Measured properties

composition & method & optical gap [eV] \\
\hline
Si0.82Ge0.18 (amorphous, film, hydrogenated (a-SiGe:H), glow-discharge film) & experiment & 1.56 \\
ZnS (amorphous, film, direct transition, as-deposited at 30 C, Tauc plot) & experiment & 4.01 \\
ZnO (film, direct, 5% Al-doped, grown in O2, vacuum annealed, Tauc plot) & experiment & 3.31 \\
SnS (film, orthorhombic, as deposited, 400 nm thick, thermally evaporated, UV/Visible absorption) & experiment & 1.85 \\
CdS (film, hexagonal, chemical bath deposited, about 70 nm thick, optical absorption edge) & experiment & 2.38 \\
CdO (film, spray pyrolysis film, optical transmission) & experiment & 2.51 \\
NiO (ligand-to-metal charge-transfer gap) & experiment & 4.0 \\
CdTe (approximate, 298 K) & experiment & 1.4 \\
Cu3SnS4 (film) & experiment & 1.47 \\
Al0.78In0.22N (film, Tb-doped, oxygen impurity, annealed at 660 C, optical transmission) & experiment & 4.1 \\
K2Fe4O7 (powder, hexagonal, from absorption edge at 858 nm, UV-visible diffuse reflectance) & experiment & 1.44 \\
AlSb (0 K) & experiment & 1.6 \\
HgO & experiment & 1.9 \\
InSb (amorphous, film, photon energy where absorption coefficient is 100 cm-1, 298 K) & experiment & 0.3 \\
CuSbSe2 & experiment & 1.05 \\
Li0.5Fe2.5O4 (film, absorption edge, (111) epitaxial film on sapphire) & experiment & 2.4 \\
TiO2 (powder, anatase, undoped reference powder, diffuse reflectance) & experiment & 3.12 \\
TiO2 (amorphous, film) & experiment & 3.8 \\
SnO2 (film, direct allowed, 96.5 nm thick on quartz, UV-VIS transmission Tauc plot) & experiment & 3.38 \\
P (film, black phosphorus (phosphorene), 4 layers thick, photoluminescence peak, photoluminescence) & experiment & 0.84 \\
C (amorphous, film, ion beam deposited from mass-separated C2- ions, approximate value, from optical constants) & experiment & 2.3 \\
ScBr3 (p to d band edge, approximate, optical absorption) & experiment & 3.5 \\
ZnO (P63mc, film, wurtzite, direct, spin-coated film on sapphire, Tauc plot) & experiment & 3.26 \\
CuIn0.929Ga0.071S2 (film, chalcopyrite, direct, p-type, electrodeposited, trace In2O3, Ga fraction from EDX, photocurrent action spectrum) & experiment & 1.65 \\